Experimental results

## LaFeO3 (approximate)
Lab-measured results
Néel temperature: 750 K

## Tb (approximate)
Lab-measured results
Néel temperature: 233 K